Laboratory data

formula & method & melting point [°C] \\
\hline
CrB (Cmcm, orthorhombic, approximate value) & experiment & 2100 \\
Ga5Mg2 (incongruent) & experiment & 202 \\